ZnSe (at 280 nm) | measured | refractive index 3.61
SrCrO4 (powder, middle principal value) | measured | refractive index 1.92
NH4NO3 (at 589 nm, ammonia-niter, least principal value) | measured | refractive index 1.413
CaMg2Y2Ge3O12 (Ia-3d, approximate, about 6% Nd) | measured | refractive index 1.83